The accepted value for the forbidden gap of BiCuSO is 1.07 eV. The conduction band of Zn2In2S5 lies 2.62 eV above its valence band.